Laboratory data

ZnO (value used in low-temperature photoluminescence analysis) by measurement -> band gap 3.44 eV
InAs (direct, 0 K) by measurement -> band gap 0.41 eV
GaP (indirect, X valley, 300 K) by measurement -> band gap 2.27 eV
Cs2LiYBr6 by measurement -> band gap 5.7 eV
TlBiS2 (R-3m, rhombohedral) by measurement -> band gap 0.4 eV
Cu2EuGeS4 (trigonal) by measurement -> band gap 2.32 eV
KBr (approximate value) by measurement -> band gap 7.5 eV
NaBr by measurement -> band gap 7.4 eV
CdSb (orthorhombic) by measurement -> band gap 0.51 eV
InP (F-43m, sphalerite, conduction minimum at Gamma) by measurement -> band gap 1.35 eV
Al2O3 (perpendicular) by measurement -> band gap 8.86 eV
InAs (lightly doped, 300 K) by measurement -> band gap 0.4 eV
Al0.78Ga0.22As (from free-exciton absorption at 77 K plus assumed 10 meV exciton binding energy, optical absorption, 4.2 K) by measurement -> band gap 2.17 eV
LaCuOSe (P4/nmm, direct) by measurement -> band gap 2.8 eV
ZnTe (300 K) by measurement -> band gap 2.3 eV
AlN (epitaxial, straight-line fit, optical absorption, 298 K) by measurement -> band gap 6.2 eV
Hg0.76Cd0.24Te (n-type, composition approximate, 2 to 10 K) by measurement -> band gap 0.12 eV
OsSi2 (approximate, from high-temperature resistivity, electrical resistivity) by measurement -> band gap 1.4 eV
AlN (P63mc, film, wurtzite, compressively strained epilayer on c-plane sapphire; exciton peak plus 80 meV binding energy, photoluminescence, 10 K) by measurement -> band gap 6.11 eV
BaCrO4 by measurement -> band gap 2.63 eV
PbSe (Fm-3m, rock-salt, direct, thermal gap, 300 K) by measurement -> band gap 0.26 eV
Cs2ZnSn3S8 (β, cubic) by measurement -> band gap 2.53 eV
Ga2O3 (β, monoclinic, direct, approximate) by measurement -> band gap 4.6 eV
AlN (P63mc, wurtzite, approximate, 298 K) by measurement -> band gap 6.2 eV
PbTe by measurement -> band gap 0.22 eV
CdTe (F-43m, zincblende, direct, 300 K) by measurement -> band gap 1.52 eV
MoTe2 (layer-type) by measurement -> band gap 1.0 eV
MoTe2 (resistivity versus temperature) by measurement -> band gap 1.0 eV
Cu2CdGeSe4 (I-42m, α, stannite type) by measurement -> band gap 1.2 eV
BaSi2 (film, indirect, absorption edge less assumed 25 meV phonon energy, optical transmission) by measurement -> band gap 1.32 eV
LiInS2 (298 K) by measurement -> band gap 3.57 eV
Bi2Te3 (R-3m, tetradymite, bulk) by measurement -> band gap 0.19 eV